{"formula": "Zn2In2S5 (powder, hexagonal, Kubelka-Munk, exponent 1/2 plot; nanosheet microspheres, diffuse reflectance)", "source": "experimental", "optical gap [eV]": 2.61}
{"formula": "CdGeAs2 (amorphous, melt-quenched glass, optical)", "source": "experimental", "optical gap [eV]": 0.6}
{"formula": "V2O5 (film, RF sputtered at 20% O2 partial pressure)", "source": "experimental", "optical gap [eV]": 2.37}
{"formula": "CuGaO2 (film, delafossite, direct allowed transition, epitaxial film)", "source": "experimental", "optical gap [eV]": 3.6}
{"formula": "SbSeI (E parallel to c, along c)", "source": "experimental", "optical gap [eV]": 1.66}
{"formula": "ZnO (film, direct; Cu-doped p-type, about 9.8 at% Cu, annealed 500 °C, UV-Vis absorption)", "source": "experimental", "optical gap [eV]": 3.05}
{"formula": "TiO2 (powder, unmodified titania, indirect-gap extrapolation, diffuse reflectance)", "source": "experimental", "optical gap [eV]": 3.29}
{"formula": "GaSe (fundamental absorption edge)", "source": "experimental", "optical gap [eV]": 2.0}
{"formula": "BiOCl (powder, tetragonal, microplates, made in water)", "source": "experimental", "optical gap [eV]": 3.3}
{"formula": "ZnO (film, sputtered on glass, annealed in air, optical transmittance)", "source": "experimental", "optical gap [eV]": 3.28}
{"formula": "In2O3 (film)", "source": "experimental", "optical gap [eV]": 3.71}
{"formula": "In2Te3 (α, 300 K)", "source": "experimental", "optical gap [eV]": 1.0}